Values from experiment

## Mg6Al2(CO3)(OH)16(H2O)4 (P63/mmc, at 589 nm, manasseite, along c)
Experimental results
refractive index: 1.51

## CaCuSi4O10 (at 589 nm, in the basal plane)
Experimental results
refractive index: 1.633

## Pb0.76Sn0.24Te (long-wavelength index)
Experimental results
refractive index: 7

## GaSe (at 10600 nm, in the basal plane)
Experimental results
refractive index: 2.787

## CuGaSe2 (film, at 2480 nm, at 0.5 eV)
Experimental results
refractive index: 2.5

## ZnCO3 (at 589 nm, in the basal plane)
Experimental results
refractive index: 1.848

## CaNd(CO3)2(OH)(H2O) (Pm, at 589 nm, calcioancylite-(Nd), middle principal value)
Experimental results
refractive index: 1.725

## SbTaO4 (at 589 nm, stibiotantalite, greatest principal value)
Experimental results
refractive index: 2.45

## CeO2 (film, at 550 nm, wavelength approximate)
Experimental results
refractive index: 2.2

## Na7(PO4)2F(H2O)19 (at 535 nm)
Experimental results
refractive index: 1.4545

## Ba(UO2)2(PO4)2(H2O)10 (at 589 nm, uranocircite)
Experimental results
refractive index: 1.583

## Sb2S3 (powder, at 671 nm, isotropic red globules, precipitated pigment)
Experimental results
refractive index: 2.65